Measurements on Pb (enthalpy of atomisation) yield a cohesive energy of 195 kJ/mol.
By experiment, one obtains for Be (standard enthalpy of atomization at 25 C, most stable form, 298 K) a cohesive energy of 320 kJ/mol.
By experiment, one obtains for Sb (standard atomization enthalpy) a cohesive energy of 254 kJ/mol.
Measurements on Zn (enthalpy of atomisation at 298 K, from standard state, 298 K) yield a cohesive energy of 130 kJ/mol.
By experiment, one obtains for K (enthalpy of atomization at 298 K, from standard state, 298 K) a cohesive energy of 90 kJ/mol.
Measurements on Sr (fcc, heat of atomization at 298 K, 298 K) yield a cohesive energy of 164 kJ/mol.
Measurements on Ca (enthalpy of sublimation to gaseous atoms) yield a cohesive energy of 177 kJ/mol.
Measurements on Zn (standard enthalpy of atomisation) yield a cohesive energy of 131 kJ/mol.
Measurements on Tb (enthalpy of formation of monatomic gas) yield a cohesive energy of 389 kJ/mol.
Measurements on Se (enthalpy of atomisation at 298 K, not 0 K, 298 K) yield a cohesive energy of 227 kJ/mol.
By experiment, one obtains for Ru (atomisation enthalpy at 25 C, 298 K) a cohesive energy of 650 kJ/mol.
Measurements on Po (atomization enthalpy at 298 K, 298 K) yield a cohesive energy of 146 kJ/mol.
Measurements on Cd (heat of atomization at 25 C, 298 K) yield a cohesive energy of 112 kJ/mol.
By experiment, one obtains for Y (P63/mmc, hcp) a cohesive energy of 424 kJ/mol.
By experiment, one obtains for B (atomisation enthalpy at 298 K, 298 K) a cohesive energy of 565 kJ/mol.
By experiment, one obtains for Sm a cohesive energy of 207 kJ/mol.
Measurements on Gd (heat of atomisation) yield a cohesive energy of 398 kJ/mol.
By experiment, one obtains for Ca (heat of sublimation) a cohesive energy of 184 kJ/mol.
Measurements on Ag (atomization enthalpy of standard state, 298 K) yield a cohesive energy of 285 kJ/mol.
Measurements on Mg (enthalpy of atomisation) yield a cohesive energy of 147 kJ/mol.
Measurements on Co (atomisation enthalpy) yield a cohesive energy of 425 kJ/mol.
By experiment, one obtains for C (graphite, enthalpy of vaporization to atoms) a cohesive energy of 717 kJ/mol.
Measurements on Bi (sublimation enthalpy to monatomic gas at 298 K, 298 K) yield a cohesive energy of 207 kJ/mol.
By experiment, one obtains for Li (heat of atomisation) a cohesive energy of 159 kJ/mol.